Measured properties

Researchers measured Ca3Al2SO4(OH)2F8(H2O)2 (creedite) and found that its monoclinic angle β is 94 °.

Researchers measured W25O73 (long-term heating in vacuo) and found that its monoclinic angle β is 98 °.